{"formula": "HCl(H2O)3 (monoclinic)", "source": "measured", "unit cell": "a = 7.58 Å, b = 10.15 Å, c = 6.71 Å"}
{"formula": "YBa2Cu2.82Zn0.18O6.84 (orthorhombic 1-2-3)", "source": "measured", "unit cell": "a = 3.821 Å, b = 3.891 Å, c = 11.67 Å"}